Measurements on HfB2 (ceramic, hot hardness series, 296 K) yield a hardness of 27 GPa.

Measurements on Fe3C (orthorhombic, 298 K) yield a hardness of 13.1 GPa.